Values from experiment

## Cr2O3 (at 589 nm, 298 K)
Measured results
refractive index: 2.551

## Mn (at 588 nm)
Measured results
refractive index: 2.246